Measured properties

In the laboratory, CuFe2S3 (cubanite, 298 K) shows a unit cell of a = 6.46 Å, b = 11.12 Å, c = 6.23 Å.

According to lab measurements, CaCO3 (trigonal) has a unit cell of a = 4.99 Å, c = 17.002 Å.